[experimental] ZnO (film, Al-doped, degenerate n-type, approximate): band gap = 3.4 eV
[experimental] AlAs (cubic, 298 K): band gap = 2.2 eV
[experimental] GaSb (F-43m, zincblende, 300 K): band gap = 0.7 eV